Laboratory data

When La0.835Sr0.165MnO3 (polycrystal, orthorhombic O*) is measured, the Curie temperature is 256 K.

When Co2TiAl is measured, the Curie temperature is 128 K.

Researchers measured Ni2MnSn and found that its Curie temperature is 344 K.

Researchers measured Eu0.2La0.8Al2 and found that its Curie temperature is 6 K.

Researchers measured Pr0.5Sr0.5MnO3 and found that its Curie temperature is 265 K.

When Gd3Fe1.5Al3.5O12 is measured, the Curie temperature is 30 K.

Researchers measured FeMn2O4 (tetragonal spinel) and found that its Curie temperature is 393 K.

Researchers measured Eu0.96Fe4Sb12 (Im-3, filled skutterudite) and found that its Curie temperature is 87 K.

Researchers measured In1.96Cr0.04O3 (film, dilute magnetic oxide thin film) and found that its Curie temperature is 900 K.

When La0.85Li0.15MnO3 is measured, the Curie temperature is 235 K.

When Ho (hcp (α)) is measured, the Curie temperature is 20 K.

When Eu6Sr2Ga16Ge30 (type-I clathrate) is measured, the Curie temperature is 20 K.

Researchers measured Cu0.5Fe0.5Cr2S4 (Fd-3m, spinel, approximate, earlier report) and found that its Curie temperature is 340 K.

When La(Fe0.96Co0.04)11.9Si1.1 (Fm-3c, NaZn13 type) is measured, the Curie temperature is 243 K.

When Gd2Fe14BH4.4 is measured, the Curie temperature is 698 K.

Researchers measured Fe0.9Mn0.9Ge and found that its Curie temperature is 241 K.